Values from experiment

La0.75Ca0.25CrO3 (polycrystal, perovskite, Sr-Ca interdiffusion, bulk, in air, for Sr, 1173 to 1673 K) | measured | activation energy of diffusion 318 kJ/mol
Cr0.111Fe0.259Ni0.630 (polycrystal, for Cr, 1298 to 1548 K) | measured | activation energy of diffusion 273 kJ/mol
TiO2 (for Ti) | measured | activation energy of diffusion 257 kJ/mol
MgO (for Ni, 2173 to 2773 K) | measured | activation energy of diffusion 319 kJ/mol
Al (for In, 715 to 929 K) | measured | activation energy of diffusion 123 kJ/mol
Pu0.4Zr0.6 (εβ, intrinsic diffusion in concentration gradient, for Zr) | measured | activation energy of diffusion 168 kJ/mol
Mg (for Mg, along c, 741 to 908 K) | measured | activation energy of diffusion 135 kJ/mol
Pb0.497Tl0.503 (for Pb, 480 to 596 K) | measured | activation energy of diffusion 102 kJ/mol